Measured properties

When CuInTe2 (I-42d, chalcopyrite, 298 K) is measured, the thermal conductivity is 5.8 W/(m K).